Experimental results

RbZn(HSeO3)2Br by measurement -> monoclinic angle β 103.57 °
ErCl3(H2O)6 (298 K) by measurement -> monoclinic angle β 93.75 °
FeAsO4 (powder) by measurement -> monoclinic angle β 104.47 °
Pb21Sb23S55Cl (dadsonite) by measurement -> monoclinic angle β 96.33 °
Mn2(OH)B2O4(OH) (sussexite) by measurement -> monoclinic angle β 95 °
MnCl2(H2O)2 (monoclinic, CoCl2·2H2O type, 298 K) by measurement -> monoclinic angle β 98.67 °
MgAl2(PO4)2(OH)2 (lazulite) by measurement -> monoclinic angle β 120.55 °
Na2TeO4 (monoclinic) by measurement -> monoclinic angle β 103.27 °
Ag2In2GeSe6 (monoclinic) by measurement -> monoclinic angle β 109.5 °
Ba3CuGa2F14 by measurement -> monoclinic angle β 90.12 °
LiPO3 (monoclinic) by measurement -> monoclinic angle β 98.9 °
MnHP2O7 by measurement -> monoclinic angle β 100.92 °